Values from experiment

Task: give the experimental result for Ta (bcc, bulk).
Answer: superconducting temperature 4.4 K

Q: What superconducting temperature has been measured for Tl2Ba2Ca2Cu3O10 (film, 2223, tetragonal, zero resistance)?
A: 109 K.

Q: What superconducting temperature has been measured for Tl2Ba2CaCu2O8 (film, Tl-2212, c-axis oriented epitaxial film on LaAlO3 (100), measured Tl:Ba:Ca:Cu 2.0:1.9:1.0:1.8)?
A: 104 K.

Task: give the experimental result for PrV2Al20.
Answer: superconducting temperature 0.05 K

Task: give the experimental result for Nb (approximate).
Answer: superconducting temperature 9.5 K

Task: give the experimental result for Nb0.05V0.5Ti0.45 (Im-3m, β (bcc)).
Answer: superconducting temperature 7.4 K

Q: What superconducting temperature has been measured for B4LuRu4 (I41/acd, tI72 (B4LuRu4 type))?
A: 2 K.

Task: give the experimental result for HgBa2CaCu2O6 (film, Hg-1212, c-axis film on LaAlO3).
Answer: superconducting temperature 118 K